Measured properties

Researchers measured SnO2 (film, 2.8e+20 carriers per cm³, F-doped, 1.04% F:Sn, sprayed coating, DC electrical, 298 K) and found that its electron mobility is 33 cm²/(V s).

Researchers measured Si (background dopant concentration 1e16 cm-3, 300 K) and found that its electron mobility is 1350 cm²/(V s).

Researchers measured C (Fd-3m, film, diamond, n-type, P-doped homoepitaxial CVD layer, highest value obtained, Hall, 298 K) and found that its electron mobility is 240 cm²/(V s).

Researchers measured Si (intrinsic (lattice) mobility, drift, 298 K) and found that its electron mobility is 1350 cm²/(V s).

When C (diamond) is measured, the electron mobility is 2400 cm²/(V s).

Researchers measured ZnO (film, 1.1e+20 carriers per cm³, degenerate n-type, magnetron sputtered film, 298 K) and found that its electron mobility is 120 cm²/(V s).

Researchers measured PbS (Fm-3m, rock salt) and found that its electron mobility is 650 cm²/(V s).

Researchers measured Hg0.795Cd0.205Te (F-43m, zincblende, 77 K) and found that its electron mobility is 300000 cm²/(V s).

Researchers measured C (diamond, lightly doped, 300 K) and found that its electron mobility is 1800 cm²/(V s).

Researchers measured GaP (film, 1.2e+16 carriers per cm³, n-type, LPE layer grown with excess Ga2O3 (O-doped), Hall, 300 K) and found that its electron mobility is 91 cm²/(V s).

When Zn0.3Cd0.7S (film, n-type, evaporated film on mica, 2 ohm cm) is measured, the electron mobility is 20 cm²/(V s).

Researchers measured CdIn2S4 (n-type, Hall, 300 K) and found that its electron mobility is 200 cm²/(V s).

When InAs0.2P0.8 (film, n-type, 5e15 to 1e16 per cm3, single-crystal epitaxial film 50-150 um thick, 300 K) is measured, the electron mobility is 3500 cm²/(V s).

When GaN (α, 300 K) is measured, the electron mobility is 1240 cm²/(V s).

Researchers measured InAs (film, bulk part of MBE film, surface accumulation layer excluded, shallow donors about 5x10^14 cm-3, 77 K) and found that its electron mobility is 250000 cm²/(V s).

When In2Se3 (α, n-type) is measured, the electron mobility is 10 cm²/(V s).

When ScN (film, 1e+20 carriers per cm³, n-type epitaxial layer, Hall, 300 K) is measured, the electron mobility is 150 cm²/(V s).

Researchers measured CsPbI3 and found that its electron mobility is 25 cm²/(V s).

When CdSe (P63mc, wurtzite) is measured, the electron mobility is 840 cm²/(V s).

Researchers measured CdTe (4.5e+17 carriers per cm³, n-type, In-diffused under Cd vapor, 300 K) and found that its electron mobility is 180 cm²/(V s).

Researchers measured GaP (F-43m, 1e+17 carriers per cm³, zincblende, 77 K) and found that its electron mobility is 1200 cm²/(V s).

Researchers measured GaP0.1As0.9 (1.5e+17 carriers per cm³, epitaxial, n-type, Se, Te or Sn doped, 300 K) and found that its electron mobility is 5000 cm²/(V s).

Researchers measured Ga0.47In0.53As (undoped) and found that its electron mobility is 13800 cm²/(V s).

When Ge (pure material, 300 K) is measured, the electron mobility is 3900 cm²/(V s).